Values from experiment

Experiment gives UO2 (Fm-3m, fluorite) a density of 10.949 g/cm³.
Experiment gives GeFe2O4 (Fd-3m, spinel, calculated from cell) a density of 5.51 g/cm³.
Experiment gives KN3 (293 K) a density of 2.04 g/cm³.
Experiments find that Hg3S2Cl2 (α (corderoite), body-centred cubic, from X-ray cell) has a density of 6.9 g/cm³.